Task: give the experimental result for CoFe2O4.
Answer: density 5.3 g/cm³

Task: give the experimental result for NaAlSi2O6(H2O) (analcite, cubic, 298 K).
Answer: density 2.3 g/cm³

Q: What density has been measured for YLiF4 (undoped, 300 K)?
A: 4 g/cm³.

Task: give the experimental result for Pd0.9475Ru0.0525.
Answer: density 12 g/cm³

Task: give the experimental result for Sn (gray tin (α), given as specific gravity, 298 K).
Answer: density 5.8 g/cm³

Q: What density has been measured for Cr2O3 (powder, pigment, specific gravity)?
A: 5.1 g/cm³.

Q: What density has been measured for Mg2SiO4 (forsterite (olivine))?
A: 3.2 g/cm³.

Q: What density has been measured for CaSeO4(H2O)2 (298 K)?
A: 2.8 g/cm³.

Task: give the experimental result for InSb (InSb-II, tetragonal, metastable, quenched at 77 K from 26 kbar and 373 K).
Answer: density 7.3 g/cm³

Task: give the experimental result for CuPbTeO5(H2O) (andychristyite, triclinic, calculated from X-ray cell).
Answer: density 6.3 g/cm³

Q: What density has been measured for Pa (I4/mmm, α body-centered tetragonal, 298 K)?
A: 15 g/cm³.

Q: What density has been measured for Ca5Si2O7(CO3)2 (P21/c, tilleyite)?
A: 2.9 g/cm³.

Q: What density has been measured for MgSO4(H2O) (kieserite, calculated crystallographic density)?
A: 2.6 g/cm³.

Task: give the experimental result for I8Sb8Ge38 (298 K).
Answer: density 6.1 g/cm³

Q: What density has been measured for Mg3V2O8 (orthorhombic, calculated crystallographic density)?
A: 3.5 g/cm³.

Task: give the experimental result for GaAs (approximate value, 298 K).
Answer: density 5.3 g/cm³

Q: What density has been measured for FeSi2 (P4/mmm, α)?
A: 5 g/cm³.

Q: What density has been measured for Ca(NH4)2(HPO4)2(H2O) (swaknoite, measured specific gravity)?
A: 1.9 g/cm³.

Task: give the experimental result for Ag1.55Cu0.45S (cubic (II), 389 K).
Answer: density 6.7 g/cm³

Q: What density has been measured for La2S3 (293 K)?
A: 4.9 g/cm³.

Q: What density has been measured for ThBe2Si2O8 (monoclinic)?
A: 4.6 g/cm³.

Q: What density has been measured for Al2SiO5 (kyanite, Cr-bearing)?
A: 3.7 g/cm³.

Task: give the experimental result for HFe3Al2(PO4)4F(H2O)18 (mcauslanite, calculated from X-ray cell).
Answer: density 2.2 g/cm³

Task: give the experimental result for WB (298 K).
Answer: density 15 g/cm³